Task: give the experimental result for Co2B (I4/mcm, Fe2B type).
Answer: saturation moment per atom 0.537 μB